Band gap
- PtS: 0.64 eV
- SrCdSiS4: 3.61 eV
- PtS2: 0.95 eV
- Cu2MnGeS4: 2.21 eV